CaAl2Si2O8 (at 589 nm, anorthite, mean of principal indices) by measurement -> refractive index 1.6
NiSO4(H2O)7 (at 589 nm, orthorhombic, least principal value) by measurement -> refractive index 1.5
YCa4O(BO3)3 (at 1061 nm, Nd-doped, middle principal value) by measurement -> refractive index 1.7
CdSe by measurement -> refractive index 2.5
Bi4Si3O12 (at 589 nm, eulytite) by measurement -> refractive index 2
FeSO4(H2O)5 (at 589 nm, siderotil, greatest principal value) by measurement -> refractive index 1.5
SiC (P63mc, at 467 nm, 4H, in the basal plane) by measurement -> refractive index 2.7
LiNbO3 (at 1150 nm, trigonal 3m, along c) by measurement -> refractive index 2.1
Al2SiO5 (at 589 nm, sillimanite, least principal value) by measurement -> refractive index 1.6
ThO2 (Fm-3m, at 589 nm, thorianite) by measurement -> refractive index 2.2
SiO2 (at 627.82 nm, α-quartz, along c, 291 K) by measurement -> refractive index 1.6
LiAlSi2O6 (at 589 nm, spodumene (kunzite), natural, greatest principal value) by measurement -> refractive index 1.7
CaCO3 (R-3c, at 547 nm, calcite, in the basal plane, 173 K) by measurement -> refractive index 1.7
Ge (Fd-3m, diamond, near band gap wavelength) by measurement -> refractive index 4.2
Al6Si2O13 (Pbam, at 589 nm, mullite, greatest principal value) by measurement -> refractive index 1.7
Nd2O3 (film, at 500 nm, substrate at 30 C) by measurement -> refractive index 1.8